Values from experiment

Cd4GeS6 (monoclinic) | experimental | density 4.57 g/cm³